[experimental] Xe (Fm-3m, fcc, for Xe-Xe): bond length = 4.42 Å
[experimental] PrN (for Pr-N): bond length = 2.58 Å
[experimental] PdCoO2 (R-3m, delafossite, for Pd-Pd, in the basal plane): bond length = 2.83 Å
[experimental] RuO2 (rutile, for Ru-O): bond length = 2 Å
[experimental] YbP5O14 (C2/c, monoclinic II, mean over coordination polyhedron, for Yb-O): bond length = 2.317 Å
[experimental] Bi2Mo3O12 (powder, ordered defect scheelite, Mo(1)-O(10)' bond, longest of five, for Mo-O): bond length = 2.2 Å
[experimental] YBa2Cu4O8 (Cmmm, Y-124, Cu2-O3 bond, two equal, for Cu-O): bond length = 1.95 Å
[experimental] BaNi2(PO4)2 (O bonded to Ni, for P-O): bond length = 1.57 Å
[experimental] Zr (for Zr-Zr): bond length = 3.2 Å
[experimental] PCl5 (in PCl6- ion, for P-Cl): bond length = 2.07 Å
[experimental] MnO2 (Pnma, ramsdellite, planar oxygen, one bond, for Mn-O): bond length = 1.91 Å
[experimental] GdCo2Si2 (I4/mmm, ThCr2Si2 type, for Si-Si): bond length = 2.512 Å
[experimental] RuO2 (P42/mnm, rutile, metal-metal distance along c axis, undistorted rutile, for Ru-Ru, along c): bond length = 3.11 Å
[experimental] CdS (P63mc, wurtzite, for Cd-S): bond length = 2.53 Å
[experimental] NaMnCl3 (R-3, ilmenite type, shortest of the Na-Cl distances, for Na-Cl): bond length = 2.719 Å
[experimental] U3Si2 (P4/mbm, tetragonal, for U-Si): bond length = 2.92 Å